Values from experiment

Researchers measured GaSb (298 K) and found that its elastic constant C12 is 40.26 GPa.

Researchers measured PbS (Fm-3m, galena, 298 K) and found that its elastic constant C12 is 29.8 GPa.

When Au (Fm-3m, fcc, 298 K) is measured, the elastic constant C12 is 157 GPa.

Researchers measured Mg (hexagonal) and found that its elastic constant C12 is 26 GPa.